composition, source, bond length [Å]
"Mg(HSeO4)2 (mean, O coordinated by one metal atom, not H-bonded, for Se-O)", experimental, 1.61
"HfTe5 (Cmcm, within zigzag Te chains, for Te-Te)", experimental, 2.908
"Ca3Al2Si3O12 (Ia-3d, garnet (grossular), mean over coordination polyhedron, for Al-O)", experimental, 1.921
"NiS (α, for Ni-S)", experimental, 2.38